Reported measurements

Task: give the experimental result for C (carbon whisker, along fibre axis).
Answer: Young's modulus 965 GPa